Experimental results

NbB2 (P6/mmm, AlB2 type) | measured | unit cell a = 3.11 Å, c = 3.268 Å